[measured] Nb: vacancy formation energy = 2.6 eV
[measured] Ag (monovacancy formation enthalpy): vacancy formation energy = 1.16 eV